[experimental] TiO2 (I41/amd, film, anatase, sputtered at 0.65 mTorr O2, annealed 500 C, nanocrystalline, not fully dense, UV-Vis transmittance and reflectance): optical gap = 3.31 eV
[experimental] GaN (powder, photoacoustic spectroscopy, 298 K): optical gap = 3.45 eV